Measured properties

compound, source, effective paramagnetic moment [μB]
"NiAl (dilute Fe impurity (ppm level) in stoichiometric NiAl host, for Fe)", measured, 4.9
"PrNi2 (cubic, for Pr)", measured, 3.5
"CrCl2(H2O)4 (for Cr, 298 K)", measured, 5
"Sr2CoNbO6 (perovskite, Co/M disordered, Curie-Weiss behaviour unclear, for Co)", measured, 1.9
LaMn0.05Ni0.95O3 (average per Mn or Ni atom), measured, 2.1
"KO2 (per superoxide O2- ion, for O)", measured, 2
"Li2MnF5 (powder, for Mn)", measured, 4.6
"CsO2 (per O2- ion, for O, 293 K)", measured, 1.9
"Cs3Mo2Cl9 (room-temperature value, reduced by Mo-Mo interaction, for Mo, 298 K)", measured, 0.6
Ge0.99Mn0.01Te (for Mn), measured, 5.7
"PrSi2 (α, orthorhombic, for Pr)", measured, 3.4
"Co2TiSn (Fm-3m, L2_1, for Co)", measured, 1.6
"Lu2V2O7 (Fd-3m, pyrochlore, for V)", measured, 1.9
"NaOsF6 (for Os, 298 K)", measured, 3
"VF2 (P42/mnm, rutile, for V, 300 K)", measured, 3.4
"FeS (stoichiometric, Curie-Weiss fit, for Fe)", measured, 5.5
"Na4Cs6Tl13 (Im-3, per Tl13 cluster (one per formula unit), not per atom)", measured, 1.9
"Mn(NH3)Cl2 (for Mn, 298 K)", measured, 5.7
Gd2Co3Si5 (for Gd), measured, 7.9
"TbB6 (Pm-3m, CaB6 type, for Tb)", measured, 9.4
"GdAg2In (Fm-3m, L2_1 (Heusler), for Gd)", measured, 8.1
"Cs2NpCl6 (P-3m1, K2GeF6 type, Curie-Weiss fit, for Np, 90 to 300 K)", measured, 3.1
La2Ni0.7Li0.3O4 (for Ni), measured, 1.4
GdB6 (for Gd), measured, 8
"FeS (P63/mmc, NiAs type, paramagnetic state, Curie-Weiss, for Fe)", measured, 5.2
"Cu0.912Mn0.088 (annealed, fit between T0 and 2T0, enhanced by superparamagnetic clustering, for Mn)", measured, 10
"Cs2MnCl4 (I4/mmm, tetragonal, for Mn)", measured, 5.9
"HoCd (Pm-3m, CsCl type, sample with excess rare earth, for Ho)", measured, 10
"EuB6 (CaB6 type, for Eu, 80 to 200 K)", measured, 8.1
"Ce2Ni0.9Pd1.1Sn (Immm, W2CoB2 type, Curie-Weiss fit above 80 K with Pauli term, for Ce)", measured, 2.5
"PrAs (Fm-3m, NaCl type, for Pr)", measured, 3.8
Sr2IrO4 (for Ir), measured, 0.5